Values from experiment

| compound | unit cell, lab-measured |
|---|---|
| Ag2Sr3Ge2S8 (cubic) | a = 14.131 Å |
| UPtGa (P-62m, Fe2P type, along c) | c = 4.065 Å |
| Ba14Si4Sb8Te32(Te3) (monoclinic) | a = 24.22 Å, b = 13.392 Å, c = 13.613 Å |
| Na5.71U2.29F14.87 (tetragonal, Na3UF7 type) | a = 5.503 Å, c = 11.006 Å |
| FeSn (hexagonal) | a = 5.292 Å, c = 4.44 Å |
| MnFe2O4 (Fd-3m, spinel (jacobsite), natural mineral, near-ideal composition) | a = 8.505 Å |
| RbPO3 (powder, HT (high-temperature form)) | a = 13.338 Å, b = 4.577 Å, c = 6.147 Å |
| K3Na(UO2)(CO3)3(H2O) (P-62c, grimselite) | a = 9.3 Å, c = 8.26 Å |
| Sb5O7I (P-6, 6HA (from 6MA1), high-temperature phase, above the transition) | a = 6.77 Å, c = 38.51 Å |
| MoB (δ, tetragonal) | a = 3.108 Å |
| Fe (α) | a = 2.865 Å |
| Se (monoclinic) | c = 11.54 Å |
| Gd5Si2Ge2 (powder, monoclinic, unique axis c, gamma = 93.19 deg) | a = 7.581 Å, b = 14.809 Å, c = 7.784 Å |
| K2Te (cF12) | a = 8.17 Å |
| LaNi5 (powder, minority phase in La-Mg-Ni alloy) | c = 3.983 Å |
| Al0.9841Si0.0159 (Fm-3m, A1 (fcc), solid solubility limit) | a = 4.048 Å |
| KCuF3 (tetragonal perovskite type) | a = 4.14 Å, c = 3.926 Å |
| Pb(Zr0.52Ti0.48)0.98125Fe0.025O3 (P4mm, powder, tetragonal, nominal composition, coexisting with rhombohedral phase, 298 K) | a = 4.074 Å, c = 4.119 Å |
| PrCo4B (P6/mmm, CeCo4B type, 298 K) | a = 5.112 Å |
| BaTiO3 (powder, tetragonal, 298 K) | a = 3.995 Å, c = 4.033 Å |
| AuTe2Cl | a = 4.02 Å, b = 11.867 Å, c = 8.773 Å |
| Ca4Al2O6(NO3)2(H2O)8 (R-3c, 6R, 343 K) | a = 5.731 Å, c = 48.32 Å |
| LiF (equals 2d spacing of (200)) | a = 4.028 Å |
| Ge38.86Sb7.14I7.14 (type-I clathrate) | a = 10.85 Å |
| AlCl3 (AlCl3 type) | a = 5.9 Å |
| V48Fe12Ti20Cr20 (Im-3m, bcc) | a = 2.997 Å |
| Mg3As2 (cubic) | a = 12.355 Å |
| CaIn2 (P63/mmc, CaIn2 type) | a = 4.895 Å, c = 7.75 Å |
| UAlFe (P-62m, Fe2P type) | a = 6.672 Å |
| Cs2ZnSi3S8 (triclinic) | a = 7.163 Å, b = 7.623 Å, c = 14.244 Å |
| Cr3C2 (orthorhombic) | a = 5.533 Å, b = 2.829 Å, c = 11.472 Å |
| CaWO4 (I41/a, powder, scheelite, 303 K) | a = 5.244 Å, c = 11.375 Å |